## W (273 K)
Measured results
resistivity: 4.9 μΩ cm